Experimental results

LiBr (223 K) by measurement -> linear thermal expansion coefficient 46 10⁻⁶/K
AlSb (300 K) by measurement -> linear thermal expansion coefficient 3.7 10⁻⁶/K
Hg (solid, 195 to 235 K) by measurement -> linear thermal expansion coefficient 41 10⁻⁶/K
BN (ceramic, parallel to pressing direction, 2.08 g/cm3, contains 6% B2O3, 348 to 1273 K) by measurement -> linear thermal expansion coefficient 2.8 10⁻⁶/K